Fe40Ni40B20 (amorphous, metallic glass, derived from measured elastic constants, 298 K) was studied experimentally, and its bulk modulus equals 167 GPa.
As measured, MgSiO3 (Pnma, perovskite, isothermal, K0' = 4, 298 K) is found to have a bulk modulus of 247 GPa.
NaBr (298 K) was studied experimentally, and its bulk modulus equals 20 GPa.
As measured, RbF (Fm-3m, rock salt, isothermal, from single-crystal constants, 295 K) is found to have a bulk modulus of 27 GPa.
NaBr (Fm-3m, rocksalt, low-temperature limit) was studied experimentally, and its bulk modulus equals 23 GPa.
KBr (Fm-3m, rock salt, isothermal, from single-crystal constants, 300 K) was studied experimentally, and its bulk modulus equals 14 GPa.
Pt (Fm-3m, fcc, annealed, 298 K) was studied experimentally, and its bulk modulus equals 281 GPa.
Ce0.5Sm0.5O1.75 (powder, hybrid fluorite/C-type) was studied experimentally, and its bulk modulus equals 156 GPa.
TlClO4 was studied experimentally, and its bulk modulus equals 18 GPa.
NaCl (Fm-3m, rock salt, isothermal, from single-crystal elastic constants, 300 K) was studied experimentally, and its bulk modulus equals 23 GPa.
As measured, Pb (typical value, 293 K) is found to have a bulk modulus of 46 GPa.
As measured, GeTe is found to have a bulk modulus of 50 GPa.